Reported measurements

composition & method & heat of fusion [kJ/mol] \\
\hline
Mn2SiO4 & experiment & 89 \\
Mg (P63/mmc, hcp) & experiment & 9.2 \\
Si & experiment & 46.44 \\
CsI & experiment & 24.68 \\
Y2O3 & experiment & 81 \\
BaO (cubic) & experiment & 58.6 \\
BaCl2 & experiment & 16.3 \\
NH4I & experiment & 21 \\
WOBr4 & experiment & 58.6 \\
Si & experiment & 50.62 \\
Si & experiment & 50.25 \\
CdBr2 & experiment & 33 \\
ZnO & experiment & 70 \\
Al0.428Mg0.572 (γ) & experiment & 8.8 \\
Cs (Im-3m, bcc) & experiment & 2.087 \\
SbCl3 & experiment & 12.68 \\